Reported measurements

Fe20Si13O44(OH)11 (deerite, site A, octahedral Fe2+, for Fe, 298 K) by measurement -> quadrupole splitting 2.6 mm/s
Cs3Fe(CN)6 (for Fe, 80 K) by measurement -> quadrupole splitting 0.47 mm/s
Sr4Fe6O13 (approximate, above Néel temperature, three overlapping doublets, for Fe) by measurement -> quadrupole splitting 1.3 mm/s
ZnS (F-43m, sphalerite, 1-5% Fe impurity, doublet, for Fe, 4.2 K) by measurement -> quadrupole splitting 3.2 mm/s
Fe3(PO4)2(H2O)8 (powder, vivianite, Fe3+ doublet, partially oxidised sample (54% Fe3+), for Fe, 298 K) by measurement -> quadrupole splitting 0.61 mm/s
FeNb0.6W0.4O4 (Fe3+ doublet, for Fe, 180 K) by measurement -> quadrupole splitting 0.51 mm/s
Fe2F5(H2O)2 (Fe3+ site, for Fe, 80 K) by measurement -> quadrupole splitting 0.59 mm/s
Fe11N (austenite, Fe site with one nearest N atom, for Fe) by measurement -> quadrupole splitting 0.39 mm/s